Researchers measured KBr (at 82000 nm) and found that its reflectance is 82.6 %.

When Cu2O (Pn-3m, at 400 nm, cuprite, natural mineral, polished section, mean value) is measured, the reflectance is 33.4 %.

When Cu2Sb (P4/nmm, at 400 nm, cuprostibite, R2 of anisotropic polished section, natural mineral) is measured, the reflectance is 60.8 %.

When Au (film, at 1500 nm, freshly evaporated) is measured, the reflectance is 99 %.

When Al (at 600 nm, polished surface) is measured, the reflectance is 89 %.

Researchers measured FeSbS (P21/c, at 640 nm, gudmundite, R1, lower of two polarisations, natural mineral) and found that its reflectance is 51.5 %.

When PbS (galena, in air, visible light, rounded) is measured, the reflectance is 44 %.

Researchers measured Ni (at 10600 nm, mainly polished surfaces, 298 K) and found that its reflectance is 97 %.

When Cu (at 600 nm, bulk sample, 298 K) is measured, the reflectance is 95.6 %.

Researchers measured Sb2S3 (at 200 nm, stibnite, cleavage surface) and found that its reflectance is 51 %.

Researchers measured Ta (at 700 nm, polished, near-normal incidence) and found that its reflectance is 56 %.

When Zr (at 400 nm, electron-beam melted, polished, rms roughness 0.19 um, 298 K) is measured, the reflectance is 39 %.

When Bi (at 650 nm, native bismuth) is measured, the reflectance is 71.2 %.

Researchers measured As (at 589 nm, native arsenic, greater principal reflectance Rg, polished section) and found that its reflectance is 52.8 %.

Researchers measured FeS2 (at 589 nm, pyrite) and found that its reflectance is 54.6 %.

Researchers measured GaAs (at 1060 nm, typical value, 298 K) and found that its reflectance is 31 %.

Researchers measured Ag (at 650 nm, polished metal) and found that its reflectance is 93 %.

When CoAsS (Pca21, at 540 nm, cobaltite) is measured, the reflectance is 50.7 %.

Researchers measured Pd (at 1000 nm) and found that its reflectance is 72 %.

When PdBi2 (froodite, natural mineral, in air) is measured, the reflectance is 50 %.

Researchers measured AgHgAsS3 (C2/c, at 400 nm, laffittite, R2, higher of two polarisations) and found that its reflectance is 38.4 %.

When Cu3FeS4 (at 640 nm, idaite, R1, polarised) is measured, the reflectance is 33.5 %.

Researchers measured Cu5Se4 (at 580 nm, athabascaite, R1, minimum for polarised light) and found that its reflectance is 16.9 %.

When Ni (film, at 500 nm, polished electroplated coating) is measured, the reflectance is 61 %.

When Sb2S3 (at 546 nm, stibnite, least principal value) is measured, the reflectance is 31.4 %.

When AgSbS2 (Cc, at 400 nm, miargyrite, R1, lower of two polarisations) is measured, the reflectance is 32.2 %.

Researchers measured Cu9S8 (at 400 nm, yarrowite, R2, higher-reflectance polarisation) and found that its reflectance is 32.9 %.

Researchers measured PtS (at 550 nm, cooperite) and found that its reflectance is 39 %.

When Al (at 9920 nm, 298 K) is measured, the reflectance is 98.84 %.

When Pd6.5Ag0.5Pb4 (P3121, at 650 nm, norilskite, Re' (partly extraordinary), natural mineral) is measured, the reflectance is 55.5 %.

Researchers measured Bi2S3 (at 700 nm, bismuthinite, maximum) and found that its reflectance is 45 %.

Researchers measured FeWO4 (at 586 nm, ferberite, natural mineral, mean over grains and orientations) and found that its reflectance is 18.1 %.